{"formula": "CsBr (Pm-3m, CsCl structure, Hill average of single-crystal constants, elastic, 293 K)", "source": "lab-measured", "Debye temperature [K]": 136.8}
{"formula": "As (low temperature limit)", "source": "lab-measured", "Debye temperature [K]": 282}
{"formula": "YB6 (diffraction)", "source": "lab-measured", "Debye temperature [K]": 570}
{"formula": "Zr (Debye fit near T/theta = 0.3, calorimetric)", "source": "lab-measured", "Debye temperature [K]": 240}